## Nb3Sn (Pm-3n, A15)
Experimental results
melting point: 2400 K

## As (triple point, sublimes at 1 atm)
Experimental results
melting point: 1090 K

## Na2W6O19 (incongruent)
Experimental results
melting point: 1186 K

## Pr2Ni3(NO3)12(H2O)24 (congruent, hydrate melting)
Experimental results
melting point: 381.2 K

## Ca
Experimental results
melting point: 1106 K

## Sb (gray)
Experimental results
melting point: 904 K

## Zr (β)
Experimental results
melting point: 2125 K

## TlI (I)
Experimental results
melting point: 715 K

## Cd (approximate)
Experimental results
melting point: 594 K

## PtSb2 (Pa-3, cubic)
Experimental results
melting point: 1503 K

## BeAl2O4 (orthorhombic, approximate)
Experimental results
melting point: 2155 K

## Nb2O5
Experimental results
melting point: 1764 K

## NaCN (cubic)
Experimental results
melting point: 837 K

## LiBr (Fm-3m, rocksalt)
Experimental results
melting point: 825 K

## NiTi (B2)
Experimental results
melting point: 1583 K

## Mg17Eu2
Experimental results
melting point: 864 K